Laboratory data

compound, source, bulk modulus [GPa]
"CdS (polycrystal, hexagonal, polycrystal average from single-crystal data, 293 K)", experimental, 59
LiF (isothermal), experimental, 73
"MgO(Al2O3)3.5 (spinel, adiabatic, 298 K)", experimental, 216
"C (graphite, Reuss value from single-crystal elastic constants, 298 K)", experimental, 35.8
"SiO2 (α-quartz, 300 K)", experimental, 38.1
"PbTe (cubic, 302 K)", experimental, 40.9
"SiO2 (β-quartz, adiabatic, Hill average from single-crystal constants, 1000 K)", experimental, 68.42
Sb2O4 (β), experimental, 105
"Dy (isothermal, 298 K)", experimental, 40.327
"(Mg0.84Fe0.16)2SiO4 (powder, wadsleyite (β), pressure derivative assumed 4)", experimental, 174
Al (approximate), experimental, 75
"Mg3Al2Si3O12 (Ia-3d, powder, pyrope, Birch fit with B' fixed at 5, 298 K)", experimental, 165